Reported measurements

| compound | resistivity [μΩ cm], lab-measured |
|---|---|
| Bi (R-3m, in the basal plane, 293 K) | 109 |
| Ga (along c, 273.15 K) | 48 |
| Cu0.990Zn0.010 (polycrystal, 293 K) | 1.97 |
| Sc (ideal, residual resistivity subtracted, 80 K) | 8 |